Q: What density has been measured for Fe0.55Cu0.45SO4(H2O)5 (P-1, siderotil, X-ray density)?
A: 2.212 g/cm³.

Q: What density has been measured for MgSO4(H2O) (kieserite)?
A: 2.571 g/cm³.

Q: What density has been measured for Ag3AuTe2 (petzite, natural mineral, specific gravity)?
A: 8.925 g/cm³.

Task: give the experimental result for Y3Sc2Ga3O12 (Ia-3d, garnet).
Answer: density 5.2 g/cm³